Experimental results

[lab-measured] La (P63/mmc, double hcp, 298 K): density = 6.2 g/cm³
[lab-measured] Sr9.402Na0.209(PO4)6B0.996O2 (trigonal, X-ray density): density = 4.006 g/cm³